Reported measurements

composition & method & superconducting temperature [K] \\
\hline
Bi2Sr2Ca3Cu4O12 (film, Bi-2234, zero resistance) & experiment & 75 \\
LuNi2B2C (approximate) & experiment & 16 \\
V3Si (Pm-3n, film, A15) & experiment & 17.6 \\
Ba0.7K0.3BiO3 (film, zero resistance, oriented thin film) & experiment & 15.5 \\
Mo0.66Re0.34 (Im-3m, A2 (bcc)) & experiment & 11.8 \\
YBa2Cu3O7 (film, midpoint, film on LaAlO3) & experiment & 91 \\
CaNiBN (synthesized at high pressure) & experiment & 2.2 \\
V1.1Nb1.1Mo0.8Al0.5Ga0.5 (Pm-3n, A15) & experiment & 7.9 \\
Nb0.222U0.778 & experiment & 1.98 \\
HgBa2CuO4F0.24 (Hg-1201, fluorinated, F content from neutron refinement) & experiment & 97 \\
YBa2Cu3O7 & experiment & 91 \\
YBa2Cu3O7 (twin-roller quenched then air annealed) & experiment & 93 \\
Rb3C60 (approximate value) & experiment & 30 \\
C4RbHg (stage 1 graphite intercalation compound) & experiment & 0.99 \\
ThRu3B2 (hP6 (CaCu5 type)) & experiment & 1.79 \\
ThFeAsN (P4/nmm, undoped) & experiment & 30 \\
YBa2Cu3O7 (approximate; oxygen content about 7.0) & experiment & 92 \\
NdO0.85FeAs & experiment & 45.5 \\
TlBa2Ca2Cu3O9 (Tl-1223, highest reported, ideal formula) & experiment & 133 \\
CePt3Si (bulk onset, zero field; resistive transition is higher) & experiment & 0.46 \\
Ti0.98Rh0.02 & experiment & 1.73 \\
YBa2Cu3O7 (film, transition midpoint, undoped 1.8 um film on buffered Ni-W tape) & experiment & 89.1 \\
Be22W (cubic (Be22Re type)) & experiment & 4.12 \\
LaFeAsO0.842F0.158 (polycrystal) & experiment & 7 \\